As measured, Cs11(WO3)5F11(H2O)5 (298 K) is found to have a density of 4.97 g/cm³.